Experimental results

| composition | linear thermal expansion coefficient [10⁻⁶/K], experimental |
|---|---|
| Sn (tetragonal, in the basal plane, 293 K) | 15.5 |
| U (α, along c, 298 to 598 K) | 23.9 |
| La2Ni0.8Cu0.2O4 (ceramic, apparent average in air, oxygen-nonstoichiometric, 323 to 1273 K) | 13.9 |
| ZrTiO4 (298 to 773 K) | 7.37 |